Reported measurements

composition	unit cell (lab-measured)
Ag2.66Hg2Sn1.34Se6 (orthorhombic)	a = 12.795 Å, b = 4.263 Å, c = 5.821 Å
PdH0.6 (β)	a = 4.026 Å
SiO2 (quartz)	a = 4.93 Å
HoNi2Ge2 (I4/mmm, CeAl2Ga2 type)	a = 4.021 Å, c = 9.757 Å
Y2Ru2O7 (Fd-3m, powder, pyrochlore)	a = 10.143 Å
Ba(Pb0.33Nb0.67)O3 (perovskite)	a = 4.26 Å
SrPuF6 (LaF3 type, prepared from aqueous solution)	a = 7.06 Å, c = 7.236 Å
MnO(OH) (groutite)	a = 4.56 Å, b = 10.7 Å, c = 2.87 Å
K3Hg11 (α-La3Al11 type)	a = 5.122 Å, b = 10.063 Å, c = 14.782 Å
Co2SnO4 (Fd-3m, spinel)	a = 8.605 Å
Mg(OH)2 (P-3m1, brucite type, 299 K)	a = 3.148 Å, c = 4.768 Å
Rb2UO4 (I4/mmm, tetragonal)	a = 4.345 Å, c = 13.85 Å
AgGaGe5Se12 (orthorhombic γ-phase)	b = 23.773 Å
TbAl2	a = 7.87 Å
SmFe2Ge2 (I4/mmm, CeAl2Ga2 type)	a = 4.005 Å, c = 10.476 Å
PbNa4(P3O9)2 (triclinic cell)	a = 7.268 Å, b = 8.151 Å, c = 7.851 Å
Ho2Co7B3 (P6/mmm, 298 K)	a = 5.036 Å
HgBa2Ca2Cu3O8 (Hg-1223, tetragonal, oxygen-doped, O8+delta)	a = 3.852 Å, c = 15.764 Å
Li (Fm-3m, fcc)	a = 4.404 Å
Co2SiO4 (olivine, 298 K)	a = 4.782 Å, b = 10.301 Å, c = 6.003 Å
Fe2C (P63/mmc, ε)	a = 2.794 Å, c = 4.36 Å
BiSI (298 K)	a = 8.46 Å, b = 10.15 Å, c = 4.14 Å
Hg(CN)2 (F1_1 type)	a = 9.71 Å, c = 8.94 Å
Ag2BaSnS4 (orthorhombic)	c = 8.136 Å